When MnSO4(H2O)1 is measured, the density is 2.9 g/cm³.

When ZnS (F-43m, powder, sphalerite, relative density of pigment) is measured, the density is 4 g/cm³.

When As (metallic (trigonal)) is measured, the density is 5.8 g/cm³.

Researchers measured Mg3Al2(SiO4)3 (garnet) and found that its density is 3.6 g/cm³.

Researchers measured Tc (298 K) and found that its density is 11 g/cm³.

Researchers measured Be2(BO3)(OH)(H2O) (P3, berborite, 1T, calculated from X-ray cell) and found that its density is 2 g/cm³.

When YSF (P63/mmc, hexagonal β) is measured, the density is 4 g/cm³.

When Na0.33Al1.67Mg0.33Si4O10(OH)2 (powder, montmorillonite) is measured, the density is 2.5 g/cm³.